Measured properties

Ta (atomisation enthalpy) | measured | cohesive energy 783 kJ/mol
Fe (atomisation enthalpy) | measured | cohesive energy 418 kJ/mol
Pb (atomisation enthalpy at 298 K from standard-state element, 298 K) | measured | cohesive energy 195.2 kJ/mol
Yb (enthalpy of atomisation at 298 K, 298 K) | measured | cohesive energy 152 kJ/mol
Er (0 K) | measured | cohesive energy 318.3 kJ/mol
Yb (atomisation enthalpy at 298 K, from standard state, 298 K) | measured | cohesive energy 152.09 kJ/mol
Ra (standard enthalpy of atomization) | measured | cohesive energy 159 kJ/mol
Sn (enthalpy of atomisation at 298 K, not 0 K, 298 K) | measured | cohesive energy 301.2 kJ/mol